Measured properties

Researchers measured Eu2Ge2Se7 and found that its melting point is 970 °C.

When Nd1.25Ba1.75Cu3O7 (incongruent (peritectic), DTA peak, in 100% O2, oxygen content 7-delta) is measured, the melting point is 1110 °C.

When Gd2O3 (approximate) is measured, the melting point is 2350 °C.

When Xe (solid) is measured, the melting point is -112 °C.

When Pd3Si (congruent) is measured, the melting point is 1070 °C.

When Na2SiO3 (orthorhombic) is measured, the melting point is 1090 °C.

Researchers measured PI3 (melt decomposes) and found that its melting point is 61 °C.

When GdAlO3 (Pnma, perovskite, congruent, Ce-doped) is measured, the melting point is 2070 °C.

Researchers measured Cd2P3 (incongruent) and found that its melting point is 746 °C.

When Cd8Cu5 is measured, the melting point is 563 °C.

Researchers measured Pt0.826Rh0.174 (solidus) and found that its melting point is 1850 °C.

When Sn (tetragonal) is measured, the melting point is 232 °C.

Researchers measured TiCo (Pm-3m, CsCl type, uncertainty 50 C, reports disagree widely) and found that its melting point is 1320 °C.

When AgI is measured, the melting point is 540 °C.

Researchers measured Co (99% pure) and found that its melting point is 1500 °C.

When K3UF7 is measured, the melting point is 957 °C.

When NdGaO3 (orthorhombic perovskite) is measured, the melting point is 1650 °C.

When DyGa3 (incongruent) is measured, the melting point is 800 °C.

When Ti (high-purity iodide titanium) is measured, the melting point is 1670 °C.

Researchers measured YbF3 and found that its melting point is 1160 °C.

When Pd6SnTe2 (I4/mmm, kojonenite, incongruent) is measured, the melting point is 596 °C.

When LiNbO3 (stoichiometric) is measured, the melting point is 1260 °C.

When RuO4 (orthorhombic) is measured, the melting point is 26 °C.

Researchers measured NbF5 and found that its melting point is 73 °C.